{"formula": "Ag (at 10000 nm, band 9-11 um, 298 K)", "source": "measured", "reflectance [%]": 99}